Values from experiment

Task: give the experimental result for Na1.87Mg1.18Si4.94O12 (garnet, 298 K).
Answer: elastic constant C11 329 GPa